Experimental results

- SnTe2I4 (congruent; compound inferred from DTA only): melting point (measured) 556 °C
- Mn3O4 (I41/amd, α, hausmannite): melting point (measured) 1560 °C
- Ti (approximate, commercially pure): melting point (measured) 1670 °C
- H2S2: melting point (measured) -89.8 °C
- CaAl4O7 (incongruent): melting point (measured) 1765 °C
- SeOCl2: melting point (measured) 10.9 °C
- DyS (Fm-3m, NaCl type): melting point (measured) 1977 °C
- H2SO4(H2O)2 (congruent): melting point (measured) -38.9 °C
- LiPr(SO4)2 (incongruent, approximate, from hydrated sulfates): melting point (measured) 685 °C
- (GeH3)2Se: melting point (measured) -41 °C
- SiSe2: melting point (measured) 975 °C
- SF6: melting point (measured) -50.7 °C